Experimental results

Re (hcp, 293 K) was studied experimentally, and its thermal conductivity equals 0.48 W/(cm K).

As measured, TaC is found to have a thermal conductivity of 0.22 W/(cm K).